Measured properties

## KI (Fm-3m, NaCl structure, low-temperature limit (T to 0 K))
Experimental results
Grüneisen parameter: 0.28

## SrF2 (Fm-3m, fluorite, thermodynamic, from thermal expansion, compressibility and specific heat)
Experimental results
Grüneisen parameter: 1.6

## La
Experimental results
Grüneisen parameter: 0.7

## Au (thermodynamic definition, ambient conditions)
Experimental results
Grüneisen parameter: 3

## Ar (solid, free-standing crystal, 71 K)
Experimental results
Grüneisen parameter: 2.7

## LiF (Fm-3m, NaCl structure, low-temperature limit (T to 0 K))
Experimental results
Grüneisen parameter: 1.7

## KCl (Fm-3m, rock salt, 297 K)
Experimental results
Grüneisen parameter: 1.4

## TlCl (298 K)
Experimental results
Grüneisen parameter: 2.3